Reported measurements

Cs2AgF4 (optical absorption) | experimental | optical gap 2.2 eV
ZnO (P63mc, film, wurtzite, direct, doped 4 at.% Co, sputtered at 500 C, optical absorption) | experimental | optical gap 3.33 eV
NaLa(WO4)2 (powder, scheelite type, UV-vis absorption) | experimental | optical gap 4.07 eV
SiC (P63mc, 4H, excitonic band gap) | experimental | optical gap 3.27 eV